compound, source, Young's modulus [GPa]
"Pd77.5Cu6Si16.5 (amorphous, 298 K)", experimental, 82.5
"W (bcc, 298 K)", experimental, 386
"Al (along [111], 293 K)", experimental, 72
"Si3N4 (ceramic, 298 K)", experimental, 296.5
CrSi, experimental, 269.78
"InSb (p-type, along [111])", experimental, 74.5
"Co (P63/mmc, hcp, average modulus)", experimental, 207
Sb (293 K), experimental, 78